Values from experiment

Q: What formation enthalpy has been measured for Ca2Fe2O5 (298 K)?
A: -2124.2 kJ/mol.

Q: What formation enthalpy has been measured for PbSO4 (orthorhombic)?
A: -920 kJ/mol.

Q: What formation enthalpy has been measured for SnS?
A: -105 kJ/mol.

Task: give the experimental result for GaS (hexagonal, 298 K).
Answer: formation enthalpy -209.2 kJ/mol